## BaMn8O16 (hollandite, natural mineral, ideal formula)
Experimental results
unit cell: a = 10.03 Å, b = 2.88 Å, c = 9.73 Å

## LiFePO4 (powder, olivine)
Experimental results
unit cell: b = 6 Å